What is the band gap of ReBe22? It has none, as it is a metal.

With a band gap of around 2.46 eV, BaZnGeSe4 is a semiconductor.